[experimental] (K0.6Na0.4Nb0.965Sb0.035O3)0.95(BaZrO3)0.02(Bi0.5K0.5HfO3)0.03 (ceramic, perovskite, R-T coexistence): ferroelectric Curie temperature = 190 °C
[experimental] BaTi0.9Hf0.1O3 (ceramic, rhombohedral): ferroelectric Curie temperature = 82 °C
[experimental] BaSn0.05Ti0.95O3 (ceramic): ferroelectric Curie temperature = 77 °C
[experimental] Pb0.99Mo0.01Zr0.62Ti0.37O3 (ceramic, sintered in air): ferroelectric Curie temperature = 371 °C
[experimental] LiNbO3: ferroelectric Curie temperature = 1165 °C
[experimental] Pb2ScNbO6 (perovskite): ferroelectric Curie temperature = 90 °C
[experimental] WO3: ferroelectric Curie temperature = -40 °C
[experimental] K4Fe(CN)6(H2O)3: ferroelectric Curie temperature = -24.9 °C
[experimental] Bi5Ti3FeO15: ferroelectric Curie temperature = 750 °C
[experimental] Na0.5Bi4.5Ti4O15 (ceramic, 0.1 Mn-doped, ordinarily fired): ferroelectric Curie temperature = 658 °C
[experimental] PbTiO3 (tetragonal perovskite): ferroelectric Curie temperature = 495 °C
[experimental] PbZr0.378Ti0.400W0.110Mg0.033Zn0.077O3 (ceramic, perovskite): ferroelectric Curie temperature = 250 °C